Reported measurements

[experimental] Al2SiO4F2 (topaz): Vickers hardness = 1567 kgf/mm²
[experimental] Al2O3 (film, detonation-gun sprayed coating, 99% Al2O3, 2% porosity): Vickers hardness = 1100 kgf/mm²
[experimental] V0.968O0.032 (Im-3m, bcc, interstitial oxygen at solubility limit): Vickers hardness = 450 kgf/mm²
[experimental] Mg91Y5Mn4 (amorphous, metallic glass ribbon): Vickers hardness = 140 kgf/mm²